Measured properties

- Pd0.9865Mn0.0135: Curie temperature (measured) 4.5 K
- Li0.35Ni0.3Fe2.35O4 (polycrystal): Curie temperature (measured) 830 K
- La0.5Ba0.5CoO3 (disordered perovskite): Curie temperature (measured) 190 K
- Dy6Mn23: Curie temperature (measured) 443 K
- Tb (approximate; transition from antiferromagnetic phase): Curie temperature (measured) 220 K
- NiTiF6(H2O)6: Curie temperature (measured) 0.14 K
- HoP (Fm-3m, NaCl type): Curie temperature (measured) 5.6 K
- Fe47Ni25Si18B10 (amorphous): Curie temperature (measured) 595 K
- Dy: Curie temperature (measured) 89.5 K
- NiZn(Fe2O4)2 (Ferroxcube ferrite, nominal composition): Curie temperature (measured) 523 K
- DyFe1.2Mn0.8 (Fd-3m, powder, C15 (MgCu2 type)): Curie temperature (measured) 318 K
- Ga0.9Mn0.1As (film, zincblende, optimized annealed thin film, nominal Mn doping): Curie temperature (measured) 161 K
- CrO2 (P42/mnm, rutile): Curie temperature (measured) 386.5 K
- Fe (film, fcc, ultrathin, 2.5 monolayers on Cu(001), grown at room temperature, approximate maximum versus thickness): Curie temperature (measured) 350 K
- EuTi0.8Nb0.2O3 (perovskite): Curie temperature (measured) 10 K
- TiBe1.6Cu0.4: Curie temperature (measured) 18 K
- HoP: Curie temperature (measured) 4.8 K
- Ca2FeReO6 (double perovskite): Curie temperature (measured) 525 K
- Fe0.20Ni0.80 (cubic): Curie temperature (measured) 843 K
- Sm2Fe17N3 (nitrogen content approximate, x about 3): Curie temperature (measured) 750 K
- UNSe: Curie temperature (measured) 88 K
- MnSb (annealed): Curie temperature (measured) 600 K
- La0.66(Pb0.67Ca0.33)0.34MnO3: Curie temperature (measured) 300 K
- Ni3B7O13I (onset of weak ferromagnetism): Curie temperature (measured) 64 K
- Mn18.6Ni55.2Ga26.2 (coincides with martensitic transformation): Curie temperature (measured) 315 K
- La0.77Sr0.23Mn0.9Cu0.1O3 (rhombohedral): Curie temperature (measured) 325 K
- MnFe2O4 (Fd-3m, inverse spinel): Curie temperature (measured) 575 K
- Mn0.455Zn0.495Fe2.05O4 (Fd-3m, ceramic, spinel): Curie temperature (measured) 383 K
- Eu3(PO4)2: Curie temperature (measured) 5 K
- Ni0.2Mg0.8Fe2O4 (Fd-3m, spinel): Curie temperature (measured) 759 K
- ZrZn2 (polycrystal, approximate, annealed sputtered samples, ZrZn3 second phase often present): Curie temperature (measured) 25 K
- MnSi (P213, film, B20, strained polycrystalline film on Si(100), helimagnetic ground state, MnSi1.7 also present): Curie temperature (measured) 43 K